Experimental results

- InP (F-43m, zincblende, under 18 atm vapour pressure): melting point (experimental) 1068 °C